Laboratory data

[measured] NiBr2(H2O)2 (monoclinic, for Ni-O): bond length = 2 Å
[measured] Zn0.836Mg0.164Fe(SO4)2(OH)(H2O)7 (zincobotryogen, mean over Fe(1)O6 octahedron, for Fe-O): bond length = 2.002 Å
[measured] KBe2(BO3)F2 (C2, for K-F): bond length = 2.75 Å
[measured] Zr6I12 (average M-M distance within the M6 cluster, for Zr-Zr): bond length = 3.2 Å